- La0.9Sr0.1Ga0.5Ni0.5O3 (ceramic, hexagonal distorted perovskite, LaNiO3 type): unit cell (experimental) a = 5.497 Å
- Rb2LuCl5 (powder, Cs2DyCl5 type): unit cell (experimental) a = 14.609 Å, b = 9.398 Å, c = 7.246 Å
- Pb22Sb26S61 (launayite): unit cell (experimental) a = 42.61 Å, b = 8.04 Å, c = 32.3 Å
- MnO2 (P42/mnm, pyrolusite): unit cell (experimental) a = 4.4 Å, c = 2.87 Å
- Fe3O4 (Fd-3m, spinel): unit cell (experimental) a = 8.398 Å
- LaScO3 (orthorhombic, Pbnm setting): unit cell (experimental) a = 5.68 Å, b = 5.791 Å, c = 8.094 Å
- Se(SCN)2 (orthorhombic): unit cell (experimental) a = 9.87 Å, b = 13.03 Å, c = 4.44 Å
- TiO2 (I41/amd, film, anatase, doped with 0.5 at.% Sm (nominal), sprayed on glass): unit cell (experimental) a = 3.791 Å, c = 9.538 Å
- Cu0.2Mg0.8Al2O4 (Fd-3m, spinel, quenched from 1173 K): unit cell (experimental) a = 8.084 Å
- YBa2Cu3O6.864 (ceramic, orthorhombic): unit cell (experimental) a = 3.82 Å, b = 3.88 Å, c = 11.68 Å
- Nd (h.c.p. (c = 11.799 A), below 862 C, 298 K): unit cell (experimental) a = 3.658 Å, c = 11.799 Å
- Zr0.9482Y0.0518O1.9741 (powder, monoclinic, transformed from tetragonal by grinding, before hydrothermal treatment): unit cell (experimental) a = 5.166 Å, b = 5.196 Å, c = 5.319 Å